In the laboratory, ReO3 (298 K) shows a formation enthalpy of -147 kcal/mol.
In the laboratory, TlCl shows a formation enthalpy of -48.62 kcal/mol.
In the laboratory, FeB (298 K) shows a formation enthalpy of -17 kcal/mol.
In the laboratory, (NH2OH)2(H2SO4) (298 K) shows a formation enthalpy of -282.5 kcal/mol.
In the laboratory, TaI5 (298 K) shows a formation enthalpy of -79.7 kcal/mol.
In the laboratory, Ti3O5 (α, 298 K) shows a formation enthalpy of -587.65 kcal/mol.
In the laboratory, Cu3N (298 K) shows a formation enthalpy of 17.78 kcal/mol.
According to lab measurements, NH4ClO4 (solid, 298.15 K) has a formation enthalpy of -70.69 kcal/mol.
In the laboratory, CeB6 (298 K) shows a formation enthalpy of -81 kcal/mol.
In the laboratory, TaCl5 shows a formation enthalpy of -206 kcal/mol.
In the laboratory, FeS (pyrrhotite, iron-rich, 298 K) shows a formation enthalpy of -23.9 kcal/mol.
According to lab measurements, CaS (298 K) has a formation enthalpy of -113.8 kcal/mol.